Measured properties

| formula | bond length [Å], measured |
|---|---|
| LiNbO3 (ferroelectric, shorter of two Nb-O distances in octahedron, for Nb-O, 297 K) | 1.889 |